Experimental results

| compound | birefringence, experimental |
|---|---|
| TiO2 (at 589 nm, rutile) | 0.287 |
| GaSe (hexagonal, P-6m2, approximate) | 0.34 |
| RbBe2BO3F2 (R32, at 546 nm) | 0.0751 |
| CaWO4 (I41/a, at 589 nm, scheelite, natural) | 0.016 |
| Ca3(PO4)2 (whitlockite (β), natural mineral, uniaxial negative) | 0.003 |
| BaAl2Si2O8 (at 589 nm, celsian) | 0.01 |
| Fe2SiO4 (Pnma, fayalite) | 0.052 |
| MgCO3 (R-3c, at 589 nm, magnesite) | 0.191 |
| AgInSe2 (ne > no) | 0.003 |
| SnO2 (P42/mnm, at 589 nm, cassiterite (rutile)) | 0.097 |
| Be3Al2Si6O18 (beryl (emerald), flux-grown synthetic emerald) | 0.005 |
| LiB3O5 (Pna21) | 0.0457 |
| KAl3Si3O10(OH)2 (at 589 nm, muscovite) | 0.043 |
| ZrSiO4 (at 589 nm, zircon (high)) | 0.059 |
| NH4B4O6F (Pna21, at 1064 nm) | 0.1171 |
| Na3AlF6 (P21/c, at 589 nm, cryolite) | 0.001 |
| Zn2AsO4(OH)(H2O) (at 589 nm, legrandite) | 0.06 |
| S (at 589 nm, mineral sulfur, biaxial) | 0.287 |
| CsLiBe2Al2Si6O18 (pezzotaite) | 0.007 |
| CaSnSi3O9(H2O)2 (at 589 nm, stokesite) | 0.01 |
| BeO (at 589 nm, bromellite) | 0.015 |
| KH2PO4 (approximate) | 0.04 |
| BaTiO3 (at 546 nm, melt-grown, ferroelectric phase) | 0.061 |
| KAlSi3O8 (at 589 nm, high sanidine) | 0.006 |